Experiments find that YBa2Cu3O6.18 (P4/mmm, Cu2+ site only, for Cu) has an ordered moment of 0.44 μB.